Measured properties

By experiment, one obtains for Ag2HgSnS4 (orthorhombic) a unit cell of a = 8.149 Å.
Measurements on K2SrCo(NO2)6 (J2_1 or related type) yield a unit cell of a = 10.25 Å.
Measurements on YGe2 (I41/amd, powder, ThSi2 type) yield a unit cell of a = 4.064 Å, c = 13.669 Å.
By experiment, one obtains for ThCo3 (R-3m, PuNi3 type) a unit cell of a = 5.038 Å, c = 24.64 Å.
Measurements on CaO2(H2O)8 (tetragonal) yield a unit cell of a = 6.21 Å, c = 11.02 Å.
Measurements on MnNi (P4/mmm, CuAu I type (L1_0)) yield a unit cell of c = 3.53 Å.
By experiment, one obtains for Ba3UMnS6 (R-3c, K4CdCl6 type) a unit cell of a = 12.022 Å, c = 13.641 Å.
By experiment, one obtains for In5Sn8Sb13Se35 a unit cell of a = 31.706 Å, b = 4.05 Å, c = 26.434 Å.